formula	volume thermal expansion coefficient (measured) [10⁻⁶/K]
Li (solid at melting point)	180
FeAl2O4 (hercynite, 298 K)	20.6
NaCl (450 K)	132.4
Kr (solid, at about 0.9 of melting temperature)	1100
BaCl2 (293 to 423 K)	60
MgSiO3 (R-3, ilmenite)	24
Mg2SiO4 (wadsleyite, 300 K)	20.6
Mg2SiO4 (Pnma, forsterite, 300 K)	27.2